Researchers measured KF (given as specific gravity, 298 K) and found that its density is 2.48 g/cm³.
When SiO2 (low cristobalite (β-cristobalite in the source's naming), synthetic) is measured, the density is 2.35 g/cm³.
When Zn5(OH)8(NO3)2(H2O)2 (C2/m) is measured, the density is 3.02 g/cm³.
Researchers measured CaAl2Si2O8 (anorthite, artificial, 298 K) and found that its density is 2.757 g/cm³.
Researchers measured B (crystalline lumps, 99.5% purity) and found that its density is 2.31 g/cm³.
When CaB2Si2O8 (Pnma, danburite, 298 K) is measured, the density is 2.992 g/cm³.
Researchers measured Ag2Te (II, cubic, X-ray density, 523 K) and found that its density is 7.986 g/cm³.
Researchers measured Co(IO3)2(H2O)2 (P-1) and found that its density is 4.16 g/cm³.